Na0.5K0.5NbO3 was studied experimentally, and its piezoelectric coefficient d33 equals 160 pC/N. As measured, K0.475Na0.475Li0.05Nb0.95Bi0.05O3 (ceramic, perovskite, pressureless sintered ceramic) is found to have a piezoelectric coefficient d33 of 78 pC/N. As measured, PbSc0.285Nb0.285Ti0.43O3 (ceramic, Mn-doped) is found to have a piezoelectric coefficient d33 of 500 pC/N. Bi0.81Pb0.19Fe0.66Zn0.075Ti0.265O3 (ceramic, perovskite, poled, fine-grained (submicron), 298 K) was studied experimentally, and its piezoelectric coefficient d33 equals 24 pC/N. As measured, K0.498Na0.498Li0.004Nb0.996Bi0.004O3 (doped with 0.375% MnO2, along [002]) is found to have a piezoelectric coefficient d33 of 1050 pC/N. As measured, BaTi0.95Zr0.05O3 (ceramic, poled) is found to have a piezoelectric coefficient d33 of 150 pC/N. As measured, PbZr0.35Ti0.65O3 (film, approximate, film clamped by CaF2 substrate, field-induced strain, along c) is found to have a piezoelectric coefficient d33 of 50 pC/N. Ba(Zr0.2Ti0.8)O3 (ceramic, normally sintered at 1400 C) was studied experimentally, and its piezoelectric coefficient d33 equals 138 pC/N. As measured, Ba0.95Ca0.05Ti0.92Sn0.08O3 (ceramic, O-T phase boundary, 298 K) is found to have a piezoelectric coefficient d33 of 568 pC/N. K0.5Na0.5NbO3 (ceramic, hot pressed, poled ceramic) was studied experimentally, and its piezoelectric coefficient d33 equals 127 pC/N. As measured, K0.5Na0.5NbO3 (ceramic, perovskite, textured, F001 96%) is found to have a piezoelectric coefficient d33 of 225 pC/N. As measured, K0.5Na0.5NbO3 (ceramic, approximate, sintered in air, low density) is found to have a piezoelectric coefficient d33 of 80 pC/N.